By experiment, one obtains for InP (n-type, doped, majority carrier, 298 K) an electron mobility of 3200 cm²/(V s).

By experiment, one obtains for C24K (average carrier mobility, donor graphite intercalation compound, in the basal plane, 300 K) an electron mobility of 250 cm²/(V s).

Measurements on AlAs (highest experimental value, Hall, 77 K) yield an electron mobility of 18 cm²/(V s).

By experiment, one obtains for InGaZn3O6 (amorphous, film, 6e+19 carriers per cm³, n-type, nominal target composition, film Zn content differs, Hall, 298 K) an electron mobility of 17.7 cm²/(V s).

By experiment, one obtains for In2O3 (film, 1.8e+19 carriers per cm³, 0.3 at.% Eu-doped, sprayed, annealed 450 C 1 h in nitrogen, Hall) an electron mobility of 3.46 cm²/(V s).

By experiment, one obtains for ZnO (film, 5.6e+18 carriers per cm³, n-type, phosphorus-implanted, annealed below 750 C, Hall, 298 K) an electron mobility of 31.4 cm²/(V s).

By experiment, one obtains for Ga0.47In0.53As (film, 8e+15 carriers per cm³, n-type, undoped epilayer on InP, Hall, 300 K) an electron mobility of 8000 cm²/(V s).

By experiment, one obtains for LiNbO3 (vacuum-reduced crystal, photoexcited electrons, along a, Hall, 298 K) an electron mobility of 0.8 cm²/(V s).

By experiment, one obtains for SiC (P63mc, film, 2e+17 carriers per cm³, 4H, n-type, N-doped epilayer, Hall) an electron mobility of 460 cm²/(V s).

By experiment, one obtains for Al0.6Ga0.4N (film, 1e+19 carriers per cm³, n-type, Al fraction approximate, 298 K) an electron mobility of 20 cm²/(V s).

By experiment, one obtains for GaSb an electron mobility of 4500 cm²/(V s).

Measurements on In2O3 (film, 1.3e+21 carriers per cm³, Sn-doped, commercial) yield an electron mobility of 30 cm²/(V s).